Experiments find that Cd (rolled, 273 K) has a density of 8.7 g/cm³.
Experiments find that Pu (δ′, 733 K) has a density of 16 g/cm³.
Experiment gives ZnTe (sphalerite) a density of 5.7 g/cm³.
Experiment gives RhAsTe (pyrite-type derivative, 298 K) a density of 8.7 g/cm³.
Experiments find that MoB2 (P6/mmm, AlB2 type, X-ray density) has a density of 7.8 g/cm³.
Experiments find that NaNO3 (R-3c, nitratite) has a density of 2.2 g/cm³.
Experiments find that ZnAl2S4 (Fd-3m, spinel, calculated from lattice parameter) has a density of 3.3 g/cm³.
Experiments find that CuSO4(H2O)5 (288 to 298 K) has a density of 2.3 g/cm³.
Experiment gives U (theoretical (full) density) a density of 19 g/cm³.
Experiments find that B13.5P1.5 (rhombohedral, boron carbide type) has a density of 2.6 g/cm³.
Experiment gives HgS a density of 8.1 g/cm³.
Experiment gives ZnSe (CVD) a density of 5.3 g/cm³.
Experiment gives TiO2 (Pbca, brookite) a density of 4.2 g/cm³.
Experiments find that BaCO3 (witherite, pigment, from specific gravity) has a density of 4.3 g/cm³.
Experiments find that C (amorphous, film, tetrahedral amorphous carbon (ta-C), 80-88% sp3, hydrogen-free) has a density of 3.1 g/cm³.
Experiments find that CuSm3SnS7 (hexagonal, calculated from X-ray cell) has a density of 5.5 g/cm³.
Experiment gives Na4(UO2)6(SO4)3(OH)10(H2O)4 (sodium zippeite) a density of 3.3 g/cm³.
Experiments find that K (bcc, 293 K) has a density of 0.86 g/cm³.
Experiment gives Ca8(B6O11)3Cl4(H2O)4 (P1, parahilgardite) a density of 2.7 g/cm³.
Experiments find that U2O5 (β, hexagonal) has a density of 11 g/cm³.
Experiments find that NaClO3 (cubic, 298 K) has a density of 2.5 g/cm³.
Experiment gives K2PtI6 (298 K) a density of 5 g/cm³.
Experiment gives SiC a density of 3.1 g/cm³.
Experiments find that ZrN (Fm-3m, B1) has a density of 7.3 g/cm³.